Laboratory data

Mo0.865Re0.135 | measured | superconducting temperature 6.1 K
Bi2Sr2CaCu2O8 (oxygen excess, O8+x) | measured | superconducting temperature 85 K
YBa2(Cu0.98Al0.02)3O7 (transition midpoint) | measured | superconducting temperature 88 K
CePt3Si (bulk) | measured | superconducting temperature 0.46 K
LaBa2Cu3O7 (RE-123, oxygen-deficient by unstated delta) | measured | superconducting temperature 98 K
Cd (film, heavily disordered, vapor quenched onto substrate below 6 K) | measured | superconducting temperature 0.91 K
Pb0.5Bi0.5 (amorphous, amorphous or highly disordered) | measured | superconducting temperature 6.99 K
(Eu0.6667Ce0.3333)4(La0.3333Ba0.3333Sr0.3333)4Cu6O16 (ceramic, 4:4:6, oxygen content 16+z) | measured | superconducting temperature 28.5 K
LuBa2Cu3O7 (film, epitaxial on SrTiO3, oxygen content 7-delta, highest achieved) | measured | superconducting temperature 88 K
(Cu0.75Mo0.25)Sr2(Ce0.67Y0.33)3Cu2O11 (P4/mmm, highest Tc, O11+delta) | measured | superconducting temperature 55 K
Ta10Mo30Cr5Re35Ru20 (P42/mnm, σ) | measured | superconducting temperature 4.79 K
Nb3Sn (zero field) | measured | superconducting temperature 18 K
Sr2RuO4 (approximate) | measured | superconducting temperature 1.5 K
Ga (film, β, metastable, annealed from amorphous film) | measured | superconducting temperature 6.3 K
La1.75Bi0.05Sr0.2CuO4 | measured | superconducting temperature 38 K
MoC (approximate value) | measured | superconducting temperature 8 K
Nb3Ga (Pm-3n, A15) | measured | superconducting temperature 20.2 K
Hg0.5Pb0.5Ba2Ca4Cu5O12 (Hg-1245, oxygen excess of unstated delta) | measured | superconducting temperature 115 K
GdMo6S8 | measured | superconducting temperature 1.1 K
Ti0.30Nb0.45Al0.25 (as-quenched from solution treatment) | measured | superconducting temperature 4.1 K
Tl2Ba2CuO6 (Tl-2201) | measured | superconducting temperature 86 K
Li0.45NbO2 | measured | superconducting temperature 5.5 K
Nb0.755Al0.245 (Pm-3n, A15) | measured | superconducting temperature 18.6 K
Pb0.9Mo6S8 (Chevrel phase) | measured | superconducting temperature 15.2 K
Re (film, thin film, enhanced over bulk) | measured | superconducting temperature 6.7 K
Hg0.13Sn0.87 (HgSn6 intermediate phase, 3.74 valence electrons per atom) | measured | superconducting temperature 4.8 K
Ti0.98V0.02 (α', as-cast) | measured | superconducting temperature 2.4 K
TaS2 (4Hb) | measured | superconducting temperature 3.5 K
Ba2Ca3Cu5O11 (Cu-1234, highest reported, optimized doping, nominal oxygen content) | measured | superconducting temperature 117 K
Tl2Ba2CuO6 (Tl-2201) | measured | superconducting temperature 80 K
Th (fcc) | measured | superconducting temperature 1.32 K
La (one of two values listed) | measured | superconducting temperature 5.9 K